As measured, RbDy(WO4)2 (monoclinic) is found to have a unit cell of a = 8.9 Å, b = 10.25 Å, c = 7.93 Å.